Measured properties

Y by measurement -> cohesive energy 97.6 kcal/mol
Au (heat of formation of gaseous atoms) by measurement -> cohesive energy 88 kcal/mol
Bi (heat of atomization) by measurement -> cohesive energy 49.7 kcal/mol
Cu (heat of atomisation at 298 K, 298 K) by measurement -> cohesive energy 81.5 kcal/mol
ZnO by measurement -> cohesive energy 173.8 kcal/mol
Cs (heat of sublimation at room temperature, 298 K) by measurement -> cohesive energy 18.8 kcal/mol
AgF (Fm-3m, NaCl type) by measurement -> cohesive energy 135.5 kcal/mol
Be (atomisation enthalpy at 300 K, 300 K) by measurement -> cohesive energy 78 kcal/mol
BeBr2 (298 K) by measurement -> cohesive energy 208.2 kcal/mol
Ho (heat of atomization at 298 K, 298 K) by measurement -> cohesive energy 70 kcal/mol
Mg (heat of atomization at 25 C, 298 K) by measurement -> cohesive energy 35.6 kcal/mol
Rb (bcc, sublimation enthalpy) by measurement -> cohesive energy 20.5 kcal/mol
RbCl (298 K) by measurement -> cohesive energy 152.9 kcal/mol
Al (standard enthalpy of formation of gaseous atoms) by measurement -> cohesive energy 78 kcal/mol
AgI (298 K) by measurement -> cohesive energy 108.5 kcal/mol
Pt (enthalpy of atomization at 298 K, 298 K) by measurement -> cohesive energy 135.2 kcal/mol